Laboratory data

Ca2LaNbO6 (ceramic, microwave frequency) was studied experimentally, and its static permittivity equals 23.
Sr0.46Ba0.54Nb2O6 (along polar axis) was studied experimentally, and its static permittivity equals 380.
As measured, Ba4Sm9.333Ti18O54 (ceramic, microwave frequency) is found to have a static permittivity of 81.
BaTi0.92Ga0.08O2.96 (ceramic, at 5.5 GHz) was studied experimentally, and its static permittivity equals 74.
Bi0.74Pb0.26Fe0.6Zn0.07Ti0.33O3 (ceramic, perovskite, fine-grained, poled, along poling direction) was studied experimentally, and its static permittivity equals 264.
ZrO2 (film, reactively sputtered film) was studied experimentally, and its static permittivity equals 20.
As measured, B (R-3m, β-rhombohedral, DC) is found to have a static permittivity of 11.
Al2O3 (sapphire, at 1 MHz) was studied experimentally, and its static permittivity equals 10.
As measured, SrBi4Ti4O15 (film, at 1 kHz, spin-coated, annealed at 700 C, random orientation) is found to have a static permittivity of 187.
As measured, Al2O3 (sapphire, microwave frequencies, about 10 GHz, along c) is found to have a static permittivity of 12.
As measured, SiO2 (amorphous, film, thermal oxide) is found to have a static permittivity of 3.9.
As measured, Al2O3 (amorphous) is found to have a static permittivity of 9.3.